Values from experiment

According to lab measurements, Rh (M4, for Rh) has a core-level binding energy of 312 eV.